| compound | piezoelectric coefficient e15 [C/m²], experimental |
|---|---|
| BaTiO3 (ceramic, poled ceramic) | 11.6 |
| ZnO (Li-doped, high resistivity, 800 C annealed) | -0.48 |
| Pb(Mg0.3333Nb0.6667)0.67Ti0.33O3 (small signal, poled) | 10.08 |
| Li2B4O7 (tetragonal (4mm)) | 0.472 |
| ZnO (hexagonal) | -0.46 |
| LiNbO3 (873 K) | 4.32 |
| CdSe (P63mc, wurtzite) | -0.15 |
| AlN (hexagonal) | -0.48 |
| Pb0.988(Ti0.48Zr0.52)0.976Nb0.024O3 (ceramic, poled) | 12.3 |
| Ba0.917Ca0.083TiO3 (ceramic, poled; 95 wt% BaTiO3, 5 wt% CaTiO3, 298 K) | 10.9 |
| PbTiO3 (tetragonal) | 4.4 |
| ZnO | -0.59 |
| Pb0.988(Ti0.48Zr0.52)0.976Nb0.024O3 (ceramic) | 12.3 |
| ZnS (P63mc, wurtzite) | -0.118 |